Reported measurements

compound	melting point (experimental) [°C]
PI3 (hexagonal)	61.2
TeO2 (α (paratellurite))	733
InSb3S6 (incongruent)	530
Ni (fcc, commercial purity)	1455
Pb8O7Br2	741
YMg	950
Y3Al5O12 (Ia-3d, ceramic, garnet, Nd-doped, transparent ceramic)	1950
TlCl	428
HfB2 (hexagonal)	3250
FeCl3 (molysite)	304
NaNO3	306.5
NH4Al(SO4)2(H2O)12 (tschermigite)	95
Gd3Ga5O12 (cubic)	1800
KH2PO4	273
Pd3Pb2 (incongruent)	830
GdPd (Cmcm, CrB type, congruent)	1380